The band gap of RuSe₂ is 0.9 eV. The band gap of RuSb₂Te is about 1.2 eV.